Measured properties

When AuNb3 (A2) is measured, the superconducting temperature is 1.2 K.

Researchers measured AuAl2 (mean over fixed-point devices) and found that its superconducting temperature is 0.1598 K.

When PdSbTe is measured, the superconducting temperature is 1.2 K.

Researchers measured NbO (NaCl-derived, ordered vacancies, highest reported value) and found that its superconducting temperature is 1.55 K.

When Bi1.64Pb0.36Sr2CaCu2O8 (polycrystal, Bi-2212, onset of shielding, annealed in Ar) is measured, the superconducting temperature is 102 K.

When (Li0.8Fe0.2)OHFeSe (approximate) is measured, the superconducting temperature is 40 K.

Researchers measured ThN and found that its superconducting temperature is 3.16 K.

When V (zero field) is measured, the superconducting temperature is 5.38 K.

When Hg (solid, higher of two values listed) is measured, the superconducting temperature is 4.15 K.

Researchers measured (Gd0.667Ce0.333)4(La0.333Ba0.333Sr0.333)4Cu6O18.8 and found that its superconducting temperature is 38 K.

Researchers measured ScNi2B2C (I4/mmm, approximate; metastable phase quenched from high temperature) and found that its superconducting temperature is 15 K.

Researchers measured Tl2Ba2CuO6 (Cmce, polycrystal, 2201, onset, oxygen-variable, quenched in air from 860 C) and found that its superconducting temperature is 84 K.

When Bi2Sr2CaCu2O8 (Bi-2212, oxygen content 8+delta) is measured, the superconducting temperature is 91 K.

When In (polycrystal, transition midpoint, zero field) is measured, the superconducting temperature is 3.4147 K.

Researchers measured ErNi2B2C and found that its superconducting temperature is 11 K.

When La1.8Sr0.2CuO4 is measured, the superconducting temperature is 30 K.

When LaPt2 is measured, the superconducting temperature is 0.46 K.

When YbBa2Cu3O7 (ceramic, orthorhombic 1-2-3, transition midpoint; oxygen content 7-delta) is measured, the superconducting temperature is 92.1 K.

When TiN is measured, the superconducting temperature is 5.6 K.

When NbRe3 (I-43m, α-Mn type (χ phase)) is measured, the superconducting temperature is 5.27 K.

When LaO0.7FeAs is measured, the superconducting temperature is 28 K.

Researchers measured PbMo6S8 and found that its superconducting temperature is 13.6 K.

Researchers measured Na2Cs0.75C60 (Pa-3) and found that its superconducting temperature is 7 K.

When SmBa2Cu3O7 (film, onset, transition 5-7 K wide, oxygen content 7-delta, epitaxial on SrTiO3 or MgO) is measured, the superconducting temperature is 91 K.

Researchers measured BaPb0.75Bi0.25O3 and found that its superconducting temperature is 11.5 K.

Researchers measured Li3Ca2C6 (β, graphite intercalation compound, onset of diamagnetic transition) and found that its superconducting temperature is 11.15 K.

When Tl0.5Pb0.5Sr2CuO5 (oxygen-deficient, O5-delta) is measured, the superconducting temperature is 40 K.

When TaC is measured, the superconducting temperature is 10.3 K.

Researchers measured Mo3P (Ni3P type) and found that its superconducting temperature is 5.31 K.

When La1.8Sr0.2CuO4 is measured, the superconducting temperature is 34 K.

Researchers measured La2Mo6Se8 (Chevrel) and found that its superconducting temperature is 11.7 K.

Researchers measured EuBaSrCu3O7 (approximate maximum value) and found that its superconducting temperature is 88 K.